Values from experiment

Measurements on Ni (commercial purity, >99%, 296 K) yield a Poisson's ratio of 0.31. Measurements on Mg2Al4Si5O18 (ceramic, cordierite, bulk density 2.3 g/cm3, 0-1% water absorption) yield a Poisson's ratio of 0.21. Measurements on NaCl (halite, isotropic polycrystalline average) yield a Poisson's ratio of 0.25. Measurements on NdB6 (from elastic constants, c12/(c11+c12), along [100], 200 K) yield a Poisson's ratio of 0.134.